Laboratory data

When V2O5 (approximate absorption edge from imaginary permittivity spectra) is measured, the optical gap is 2.0 eV.